Laboratory data

As measured, MnTe2 (against ZnTe source, for Te, 77 K) is found to have an isomer shift of 0 mm/s.

(NH4)2OsBr6 (69.6 keV line of 189Os, relative to 189Ir metal source, for Os) was studied experimentally, and its isomer shift equals 0.073 mm/s.

FeCl3(H2O)6 (against metallic iron, for Fe, 300 K) was studied experimentally, and its isomer shift equals 0.45 mm/s.

As measured, K2Pt(CN)4 (relative to platinum metal, for Pt, 4.2 K) is found to have an isomer shift of -1.7 mm/s.

Na2H4TeO6 (vs 125I/Cu source, taking TeO2 as +0.91, for Te, 80 K) was studied experimentally, and its isomer shift equals -0.94 mm/s.

As measured, FeI2 (relative to Fe metal, for Fe, 78 K) is found to have an isomer shift of 0.993 mm/s.

FeS2 (Pnnm, marcasite, against metallic iron, for Fe) was studied experimentally, and its isomer shift equals 0.277 mm/s.

(Mg0.84Fe0.16)2SiO4 (β, wadsleyite, against Fe metal; octahedral Fe2+, 19% of area; quenched from 15.5 GPa, for Fe, 298 K) was studied experimentally, and its isomer shift equals 1.06 mm/s.

As measured, Fe3O4 (magnetite, Fe3+ A site, against metallic Fe, for Fe, 298 K) is found to have an isomer shift of 0.28 mm/s.

As measured, SnBr4 (relative to SnO2, for Sn, 77 K) is found to have an isomer shift of 1.13 mm/s.

EuS (151Eu 21.5 keV, against EuF3, for Eu) was studied experimentally, and its isomer shift equals -11.65 mm/s.

As measured, Sn (β, relative to InSb; dilute Sb impurity in β-tin, for Sb) is found to have an isomer shift of -2.66 mm/s.

As measured, Sm2Fe17N2.61 (powder, 18f site, against α-Fe at room temperature, for Fe, 85 K) is found to have an isomer shift of 0.128 mm/s.

As measured, Eu2O3 (153Eu, relative to EuF3, for Eu) is found to have an isomer shift of -1.2 mm/s.

As measured, SnO2 (relative to grey Sn, for Sn) is found to have an isomer shift of -2.1 mm/s.

KI (129I, relative to ZnTe source, for I) was studied experimentally, and its isomer shift equals -0.51 mm/s.

As measured, FeSO4 (relative to iron metal, for Fe, 298 K) is found to have an isomer shift of 1.27 mm/s.

As measured, Ti2O3 (Fe3+ dopant in Ti2O3, relative to Fe foil, for Fe) is found to have an isomer shift of 0.4 mm/s.

NiH0.7 (relative to 57Fe in pure Ni; dilute 57Co source in electrolytically hydrogenated Ni; composition approximate, for Fe, 77 K) was studied experimentally, and its isomer shift equals 0.44 mm/s.

(Y0.84Sr0.16)Sr2Cu2.77Fe0.01(SO4)0.22O6.12 (Pmmm, polycrystal, vs metallic Fe at RT; species D', Fe with S near neighbour, for Fe, 298 K) was studied experimentally, and its isomer shift equals -0.097 mm/s.

Fe0.9Ir0.1 (193Ir 139 keV line, against 193Os/Os source, for Ir, 4.2 K) was studied experimentally, and its isomer shift equals -0.004 mm/s.

As measured, W (dilute 57Fe impurity in host metal, relative to metallic iron, for Fe, 298 K) is found to have an isomer shift of 0.154 mm/s.

KAuI4 (relative to Au/Pt source at 4.2 K, for Au, 4.2 K) was studied experimentally, and its isomer shift equals 0.43 mm/s.

CaLaBaCu2.88Fe0.12O7 (P4/mmm, relative to metallic Fe at RT; doublet F/C, Fe at Cu(2) site, for Fe, 298 K) was studied experimentally, and its isomer shift equals 0.155 mm/s.

FeF2 (against 310 stainless steel, for Fe, 298 K) was studied experimentally, and its isomer shift equals 1.4 mm/s.

Ce5Fe2B6 (vs alpha-Fe, Fe3 on R 6c site, for Fe, 80 K) was studied experimentally, and its isomer shift equals 0.63 mm/s.

As measured, RuO2 (99Ru, against Ru metal, for Ru) is found to have an isomer shift of -0.249 mm/s.

As measured, Mg0.914Fe0.076Al1.999O4 (Fd-3m, spinel, vs room-temperature alpha-iron; tetrahedral Fe2+, major doublet; natural, unannealed, for Fe, 150 K) is found to have an isomer shift of 0.92 mm/s.

FeSi2 (β, relative to alpha-Fe; Fe site with 0.44 mm/s splitting, for Fe) was studied experimentally, and its isomer shift equals 0.03 mm/s.

Zn0.7Mg0.15Fe0.15Al2O4 (spinel, centre shift vs Fe, octahedral Fe3+, for Fe, 298 K) was studied experimentally, and its isomer shift equals 0.29 mm/s.

As measured, SnNb5Se9 (powder, relative to BaSnO3; non-superconducting sample, for Sn, 80 K) is found to have an isomer shift of 3.658 mm/s.

As measured, NaI (relative to ZnTe, 129I centre shift, for I) is found to have an isomer shift of -0.46 mm/s.